[lab-measured] NaCeMnWO6 (P21): Néel temperature = 13 K
[lab-measured] CuFeS2 (I-42d, chalcopyrite, approximate): Néel temperature = 800 K
[lab-measured] Cr (Im-3m, bcc, sinusoidal spin density wave): Néel temperature = 312 K
[lab-measured] Pr0.625Ca0.375MnO3 (ceramic, orthorhombic perovskite, approximate, kink in M(T) in 6 T field, charge-ordered phase): Néel temperature = 160 K
[lab-measured] GdVO3 (Gd ordering, for Gd): Néel temperature = 7.5 K
[lab-measured] HoCrO3 (Pnma, Cr sublattice): Néel temperature = 141 K
[lab-measured] Ca2DyRuO6 (double perovskite): Néel temperature = 11 K
[lab-measured] LiFePO4 (olivine, approximate, from hyperfine field versus temperature): Néel temperature = 50 K